AlAs (indirect, X minimum) by measurement -> band gap 2.2 eV
Ga0.98In0.02As (film, subcell lattice-matched to Ge) by measurement -> band gap 1.39 eV
GaSb by measurement -> band gap 0.78 eV
In(OH)3 (film, chemical-bath-deposited buffer layer) by measurement -> band gap 5.1 eV